Experimental results

formula & method & melting point [°C] \\
\hline
UB2 & experiment & 2360 \\
SO2 (Aea2) & experiment & -75.5 \\
Y2SiO5 & experiment & 1979 \\
Ge (at 1 atm) & experiment & 936 \\
CdLa2Se4 (I-43d, Th3P4 type, congruent) & experiment & 1442 \\
Bi2Se3 & experiment & 707 \\
YMg (incongruent (peritectic decomposition)) & experiment & 934 \\
Tl (Im-3m, β bcc) & experiment & 303 \\
Cs & experiment & 28.6 \\
In4SnI6 (incongruent) & experiment & 270 \\
PdAs2 & experiment & 800 \\
K3PO3F2 & experiment & 790 \\
ZrN (cubic) & experiment & 2960 \\
FeCl3 (molysite) & experiment & 306 \\
HCl(H2O)3 (solid) & experiment & -24.9 \\
Ti & experiment & 1677 \\
PbTe (congruent) & experiment & 925 \\
Cs3InBr6 (α, incongruent) & experiment & 444 \\
B2O3 (hexagonal) & experiment & 450 \\
Pb3O2Br2 (Pnma) & experiment & 709 \\
OsO4 & experiment & 40.25 \\
CaBr2 (anhydrous) & experiment & 760 \\
GeAs4Se (monoclinic) & experiment & 747 \\
NaAlSi3O8 (feldspar, congruent) & experiment & 1118 \\